Reported measurements

[lab-measured] Hg2Cl2 (at 671 nm, tetragonal, in the basal plane): refractive index = 1.9556
[lab-measured] SiO2 (at 2000 nm, quartz, along c): refractive index = 1.53
[lab-measured] Pb0.92La0.08(Zr0.40Ti0.60)0.98O3 (ceramic, at 633 nm): refractive index = 2.57
[lab-measured] ZnO (at 550 nm, transparent contact layer material): refractive index = 2.1